Measured properties

By experiment, one obtains for CsFeF3 (hexagonal perovskite) a unit cell of a = 6.158 Å, c = 14.855 Å. By experiment, one obtains for SH2 (cubic) a unit cell of a = 5.801 Å. Measurements on Al2Mg0.5Gd0.5 (P63/mmc) yield a unit cell of a = 5.525 Å. Measurements on Sr2CdWO6 (double perovskite) yield a unit cell of a = 5.75 Å, b = 5.817 Å, c = 8.152 Å.